Experiments find that Ba2SnO4 (I4/mmm, K2NiF4 type) has a unit cell of a = 4.13 Å, c = 13.27 Å.